formula & method & linear thermal expansion coefficient [10⁻⁶/K] \\
\hline
Zn (in the basal plane, 253 to 293 K) & experiment & 12.5 \\
NbO2 (I41/a, low-temperature tetragonal, pseudorutile cell axis, along a, 373 K) & experiment & 2.5 \\
Zn (in the basal plane, 12 K) & experiment & -0.23 \\
Zr (hcp, 294 K) & experiment & 6.3 \\
H2O (ice, 223 K) & experiment & 45.6 \\
Co (500 K) & experiment & 15 \\
Fe (alpha) & experiment & 12.1 \\
BN (P63mc, wurtzite (w-BN)) & experiment & 2.7 \\
YB6 (true coefficient, from linear fit in T over 273-973 K, 473 K) & experiment & 6.76 \\
In0.64Tl0.36 (50 wt% In, well-annealed alloy, provisional values, 100 K) & experiment & 21.7 \\
ZnSe (200 K) & experiment & 6 \\
TiB2 (ceramic, hexagonal, indicative value, 298 to 1273 K) & experiment & 7.7 \\
PuO2 (Fm-3m, fluorite, 298 to 1173 K) & experiment & 12.14 \\
Si3N4 (ceramic, sintered, mean over range, 0 to 1300 K) & experiment & 3.3 \\
Cu (200 K) & experiment & 15.18 \\
Ag (mean coefficient up to T, 673 K) & experiment & 19.9 \\